Experimental results

According to lab measurements, HfSi2 (incongruent) has a melting point of 1540 °C.
In the laboratory, Ni3P (incongruent, melts with decomposition) shows a melting point of 970 °C.
According to lab measurements, Ru has a melting point of 2310 °C.
According to lab measurements, FeS (troilite) has a melting point of 1190 °C.
According to lab measurements, Cu2ZnGeS4 (incongruent) has a melting point of 1090 °C.
In the laboratory, BiCl3 shows a melting point of 234 °C.
In the laboratory, CdS (wurtzite, zincblende) shows a melting point of 1480 °C.
In the laboratory, NdTl3 (Pm-3m, AuCu3 type) shows a melting point of 1050 °C.
According to lab measurements, KBr0.33I0.67 (solid solution at melting minimum) has a melting point of 663 °C.
In the laboratory, KNO3(KOH)2 shows a melting point of 230 °C.
In the laboratory, SnSe shows a melting point of 880 °C.
In the laboratory, Nb3Ge (Pm-3n, Cr3Si type, incongruent (peritectic)) shows a melting point of 1970 °C.
According to lab measurements, Sc2Ge2O7 has a melting point of 1850 °C.
According to lab measurements, Mn2P2O7 (monoclinic) has a melting point of 1200 °C.
According to lab measurements, Ho2O3 (cubic) has a melting point of 2330 °C.
In the laboratory, Na2SO4(H2O)10 (incongruent, melts in its own crystal water) shows a melting point of 32 °C.